Laboratory data

- CdS (film, 15 at% Mo-doped, SILAR-grown): optical gap (experimental) 2.5 eV